- SiO2 (amorphous, Type II, flame-fused quartz, 273 to 573 K): thermal conductivity (measured) 1.4 W/(m K)
- Tl0.22Co4Sb12 (filled skutterudite, lattice part, 298 K): thermal conductivity (measured) 2.9 W/(m K)
- SiC (1273 K): thermal conductivity (measured) 61 W/(m K)
- ThC2: thermal conductivity (measured) 24 W/(m K)
- Al0.5Ga0.5As (alloy): thermal conductivity (measured) 11 W/(m K)
- Fe (polycrystal, 99.9+% ingot iron, 298 K): thermal conductivity (measured) 71 W/(m K)
- H2O (ice, 273 K): thermal conductivity (measured) 2.2 W/(m K)
- H2O (ice, 273 K): thermal conductivity (measured) 2.1 W/(m K)
- Mo (473 K): thermal conductivity (measured) 131 W/(m K)
- SiC (mirror substrate grade, density 3.05 g/cm3): thermal conductivity (measured) 185 W/(m K)
- (Hf0.314Zr0.314Ce0.314Y0.029Ca0.029)O2: thermal conductivity (measured) 1.6 W/(m K)
- Al (polycrystal, solid near melting point): thermal conductivity (measured) 225 W/(m K)
- Ba7.79Ga14.81Si31.40 (clathrate, lattice part, electronic part subtracted by Wiedemann-Franz, 298 K): thermal conductivity (measured) 1.1 W/(m K)
- Sr8Zn16Ge30 (Pm-3n, type-I clathrate, 298 K): thermal conductivity (measured) 1.9 W/(m K)
- BeO (P63mc, ceramic, wurtzite, purity above 99%, 99% dense, 298 K): thermal conductivity (measured) 350 W/(m K)
- V (773 K): thermal conductivity (measured) 37 W/(m K)
- NbC0.99 (Fm-3m, B1): thermal conductivity (measured) 14 W/(m K)
- Ca0.85Pr0.15MnO2.98 (1100 K): thermal conductivity (measured) 1.5 W/(m K)
- Pt (very pure, 1273 K): thermal conductivity (measured) 88 W/(m K)
- LiYF4 (I41/a, scheelite, undoped, along a): thermal conductivity (measured) 5.3 W/(m K)
- SiC (CVD material): thermal conductivity (measured) 190 W/(m K)
- NaCl (at 0 or 20 °C): thermal conductivity (measured) 7.1 W/(m K)
- AlSb (zincblende, 298 K): thermal conductivity (measured) 57 W/(m K)
- MgO (ceramic, rough value, 373 K): thermal conductivity (measured) 36 W/(m K)